{"formula": "HfSe3 (Ag mode, 298 K)", "source": "experimental", "highest zone-centre phonon [cm⁻¹]": 295}
{"formula": "C (P63/mmc, graphite, E1u infrared-active mode)", "source": "experimental", "highest zone-centre phonon [cm⁻¹]": 1588}
{"formula": "BaZnF4 (A1 LO mode, 300 K)", "source": "experimental", "highest zone-centre phonon [cm⁻¹]": 483}
{"formula": "MnCl2 (A1g mode, 298 K)", "source": "experimental", "highest zone-centre phonon [cm⁻¹]": 234.5}